Experimental results

| compound | unit cell, experimental |
|---|---|
| PbBi3Ti2NbO12 (tetragonal perovskite-type subcell) | a = 3.86 Å |
| ZnO (P63mc, film, wurtzite, spray pyrolysis on glass, 0.2 M precursor, 158 nm thick, 298 K) | c = 5.21 Å |
| TiO2 (brookite, 698 K) | a = 9.191 Å, b = 5.463 Å, c = 5.157 Å |
| IrSn0.45Se1.55 (powder, cubic) | a = 6.074 Å |
| Ti0.946Mn0.054 (Im-3m, bcc (βTi)) | a = 3.242 Å |
| Gd1.148Fe4B4 (full superstructure period, 298 K) | c = 27.327 Å |
| EuS | a = 5.969 Å |
| Ag1.5Cu0.5Se (Fm-3m, fcc, 573 K) | a = 6.118 Å |
| Ni59.4P4.7Sn35.9 (P63/mmc, Ni3Sn2 HT, InNi2 type, composition by EDX/WDS, annealed at 850 C) | a = 4.037 Å, c = 5.169 Å |
| CaHPO4(H2O)2 (brushite) | a = 6.359 Å, b = 15.177 Å, c = 5.81 Å |
| CaCsP3O9 (orthorhombic, Pmcn setting) | a = 7.523 Å, b = 12.77 Å, c = 10.056 Å |
| Na2Mn0.5Zr0.75Ti0.75Si2O8F (seidozerite, monoclinic) | a = 18.3 Å, b = 5.53 Å, c = 7.1 Å |
| Zr2Si | a = 6.57 Å |
| Al6Fe (orthorhombic) | a = 7.44 Å, b = 6.464 Å, c = 8.779 Å |
| ZrNi5 (F-43m, C15b) | a = 6.702 Å |
| Mg (P63/mmc, polycrystal, hcp, minor phase in as-cast Mg-Ni-Cu(-Y) alloy) | a = 3.212 Å |
| Cr2GeC (P63/mmc, H-phase) | a = 2.954 Å, c = 12.08 Å |
| Bi12(Bi0.75V0.05)O20 (I23, powder, sillenite) | a = 10.265 Å |
| Co (Fm-3m, fcc, high-temperature phase, above 422 C) | a = 3.545 Å |
| Co(NH3)6(SO3F)2 (Fm-3m, K2PtCl6 type) | a = 11.49 Å |
| Rb3Sb (Fm-3m, BiF3 type) | a = 8.84 Å |
| Cu2CdSiSe4 (α, orthorhombic) | a = 7.979 Å |
| Na3P3O9 | a = 13.214 Å, b = 7.708 Å, c = 7.928 Å |
| ZnO (hexagonal) | a = 3.248 Å, c = 5.203 Å |